Researchers measured Ba10(ReO5)6(O2)2 (P63cm, apatite) and found that its unit cell is a = 10.91 Å, c = 7.77 Å.

Researchers measured CoSb3 and found that its unit cell is a = 9.04 Å.

When Bi5Ti3FeO15 is measured, the unit cell is a = 5.46 Å, b = 5.45 Å, c = 41.31 Å.

Researchers measured K5B(SO4)4 (P41) and found that its unit cell is a = 9.9 Å, c = 16.21 Å.